Ag (Debye function fit to specific heat, calorimetric) by measurement -> Debye temperature 215 K
Al (moderate-temperature value) by measurement -> Debye temperature 394 K
Rh (mostly from low-temperature calorimetry) by measurement -> Debye temperature 480 K
RbBr (from heat capacity at T near half the Debye temperature, calorimetric) by measurement -> Debye temperature 132 K